Values from experiment

| composition | microindentation hardness [kgf/mm²], lab-measured |
|---|---|
| Y2C3 (load 50 g) | 910 |
| MoS2 | 26 |
| ZrB2 (P6/mmm, C32, hexagonal, 50 g load) | 2200 |
| Zr0.92Gd0.16O2.08 (tetragonal, load 200 g, along [110]) | 1472 |